SiO2 (Pbcn, seifertite) by measurement -> density 4.294 g/cm³
Ca2Al2Mn(SiO4)(Si2O7)O(OH) (piemontite) by measurement -> density 3.4 g/cm³
Ag2S (acanthite, specific gravity of mineral) by measurement -> density 7.3 g/cm³
Xe2SO3F3AsF6 (P21/c, calculated from X-ray cell) by measurement -> density 3.45 g/cm³
ZnFe2(AsO4)2(OH)2(H2O)4 (P21/c, ojuelaite) by measurement -> density 3.39 g/cm³
CdPdF6 (R-3, LiSbF6 type) by measurement -> density 5.07 g/cm³
CdI2 (298 K) by measurement -> density 5.7 g/cm³
MnBO3H (sussexite, calculated from unit cell) by measurement -> density 3.432 g/cm³